Experiment gives FeZnF5(H2O)7 (for Fe, 195 K) a quadrupole splitting of 0.47 mm/s.